Experimental results

Task: give the experimental result for Ni3Al (Pm-3m, (111) face, L1_2, complex stacking fault (CSF)).
Answer: stacking-fault energy 0.235 J/m²

Q: What stacking-fault energy has been measured for CdTe?
A: 0.011 J/m².

Task: give the experimental result for Zn (approximate value).
Answer: stacking-fault energy 0.14 J/m²

Task: give the experimental result for Cu0.95Ge0.05.
Answer: stacking-fault energy 0.017 J/m²